Experimental results

formula & method & linear thermal expansion coefficient [10⁻⁶/K] \\
\hline
Al2O3 (ceramic, averaged over window operating temperatures) & experiment & 7 \\
MgO (Fm-3m, ceramic, rock-salt, guideline value, technical ceramic, 293 to 1273 K) & experiment & 13.5 \\
VC (673 K) & experiment & 7.7 \\
MgSiO3 (ceramic) & experiment & 7.8 \\
Cs (273 to 299 K) & experiment & 95 \\
Yb (1000 K) & experiment & 34.2 \\
BeO (mean, 293 to 973 K) & experiment & 9.5 \\
SiO2 (amorphous, fused silica, Corning 7940, 278 to 308 K) & experiment & 0.52 \\
LaCO3F (powder, bastnäsite, along a, 298 K) & experiment & 17.3 \\
Mo & experiment & 5.43 \\
Al2O3 (ceramic, 99.5% alumina, about 200 C, 473 K) & experiment & 7.7 \\
ZnO (P63mc, wurtzite, along c, 298 K) & experiment & 2.49 \\